Values from experiment

formula, source, quadrupole splitting [mm/s]
"FeN0.105 (Fm-3m, austenite, Fe with one nearest N and N in second shell (ordered-model fit), for Fe)", experimental, 0.37